## Al (A5L conductor grade, 310 K)
Experimental results
thermal conductivity: 204 W/(m K)

## Ag (293 to 373 K)
Experimental results
thermal conductivity: 418 W/(m K)

## Cu (200 K)
Experimental results
thermal conductivity: 410 W/(m K)

## CuBr (F-43m, zincblende, 300 K)
Experimental results
thermal conductivity: 1.2 W/(m K)

## RuAl (Pm-3m, B2, 298 K)
Experimental results
thermal conductivity: 89 W/(m K)

## Au (373 K)
Experimental results
thermal conductivity: 294 W/(m K)

## Co (298 K)
Experimental results
thermal conductivity: 90 W/(m K)

## Cu (fcc, 293 K)
Experimental results
thermal conductivity: 386 W/(m K)